{"formula": "KCa2Ta3O10 (Dion-Jacobson)", "source": "measured", "unit cell": "a = 3.866 Å, b = 29.777 Å, c = 3.852 Å"}
{"formula": "ZrSiTe (tetragonal)", "source": "measured", "unit cell": "c = 9.508 Å"}
{"formula": "Mg3BN3 (tetragonal, high-pressure phase)", "source": "measured", "unit cell": "a = 3.107 Å, c = 7.7 Å"}
{"formula": "ErBe13 (Fm-3c, NaZn13 type)", "source": "measured", "unit cell": "a = 10.215 Å"}
{"formula": "Tl0.9(Sr0.8Tl0.2)2Pr2Cu2O9 (I4/mmm, Tl1222)", "source": "measured", "unit cell": "a = 3.864 Å, c = 29.535 Å"}
{"formula": "CaDy2S4 (I-43d, Th3P4 type)", "source": "measured", "unit cell": "a = 8.376 Å"}
{"formula": "CaCO3 (aragonite)", "source": "measured", "unit cell": "a = 7.97 Å, b = 5.74 Å, c = 4.96 Å"}
{"formula": "Tl3PdCl5 (orthorhombic)", "source": "measured", "unit cell": "a = 7.475 Å, b = 16.24 Å, c = 16.666 Å"}
{"formula": "WO2 (monoclinic)", "source": "measured", "unit cell": "c = 5.62 Å"}
{"formula": "Ba3FeTi2O9 (P63/mmc, hexagonal BaTiO3 type)", "source": "measured", "unit cell": "a = 5.74 Å, c = 14.1 Å"}
{"formula": "Li3BP2O8 (triclinic)", "source": "measured", "unit cell": "a = 5.189 Å, b = 7.412 Å, c = 7.673 Å"}
{"formula": "DyCo2B2C (298 K)", "source": "measured", "unit cell": "a = 3.51 Å, c = 10.527 Å"}
{"formula": "ZnS (R3m, 15R)", "source": "measured", "unit cell": "a = 3.83 Å, c = 46.88 Å"}
{"formula": "SiC (α, hexagonal cell, common to polytypes)", "source": "measured", "unit cell": "a = 3.078 Å"}
{"formula": "Mn (I-43m, α, 299 K)", "source": "measured", "unit cell": "a = 8.91 Å"}
{"formula": "Mn2N (hcp)", "source": "measured", "unit cell": "c = 4.529 Å"}
{"formula": "Mg6.85Fe0.14Si2O8(OH)6 (P63, phase A, hexagonal)", "source": "measured", "unit cell": "a = 7.868 Å, c = 9.577 Å"}
{"formula": "Al0.65Li0.33MnO2(OH)2 (R-3m, lithiophorite, rhombohedral)", "source": "measured", "unit cell": "a = 2.925 Å, c = 28.169 Å"}
{"formula": "Zn(NH3)2(NH2)Br", "source": "measured", "unit cell": "a = 7.606 Å, b = 5.977 Å, c = 12.572 Å"}
{"formula": "LaSi2 (I41/amd, β, α-ThSi2 type)", "source": "measured", "unit cell": "a = 4.31 Å, c = 13.8 Å"}
{"formula": "PbTe (Fm-3m, rock-salt, stoichiometric)", "source": "measured", "unit cell": "a = 6.461 Å"}
{"formula": "Ni2Mn1.372Fe0.02In0.608 (powder, 14M martensite, in mixture with 10M, derived from 2M cell, 298 K)", "source": "measured", "unit cell": "a = 4.377 Å, b = 5.654 Å, c = 30.302 Å"}
{"formula": "Al2O3 (κ, contains trace water)", "source": "measured", "unit cell": "a = 9.71 Å, c = 17.86 Å"}
{"formula": "Fe2N (ε, hexagonal, subcell of complex superstructure)", "source": "measured", "unit cell": "a = 2.76 Å, c = 4.43 Å"}
{"formula": "Na5Cr3F14 (P4/mnc, chiolite type)", "source": "measured", "unit cell": "a = 7.32 Å, c = 10.24 Å"}
{"formula": "TiTe2 (P-3m1, CdI2 type)", "source": "measured", "unit cell": "c = 6.529 Å"}
{"formula": "Fe4ZnMgAl15TiO30(OH)2 (P63mc, ferrohögbomite-2N2S)", "source": "measured", "unit cell": "a = 5.712 Å, c = 18.317 Å"}
{"formula": "NaGdSe2 (R-3m, α-NaFeO2 type, hexagonal axes)", "source": "measured", "unit cell": "a = 4.166 Å, c = 20.82 Å"}
{"formula": "U16O37 (γ-U3O7, tetragonal)", "source": "measured", "unit cell": "a = 5.407 Å, c = 5.497 Å"}
{"formula": "Mo5.25Nb0.75Te8", "source": "measured", "unit cell": "a = 10.21 Å, c = 11.7 Å"}
{"formula": "Ti5Re24 (I-43m, χ, αMn type)", "source": "measured", "unit cell": "a = 9.609 Å"}
{"formula": "Y (hexagonal)", "source": "measured", "unit cell": "a = 3.65 Å"}